Measured properties

## CaHg (298 K)
Lab-measured results
formation enthalpy: -114 kJ/mol

## TaF5 (298 K)
Lab-measured results
formation enthalpy: -1900 kJ/mol